Experimental results

Experiment gives ZrSiO4 (I41/amd, zircon, 298 to 1673 K) a linear thermal expansion coefficient of 4.99 10⁻⁶/K.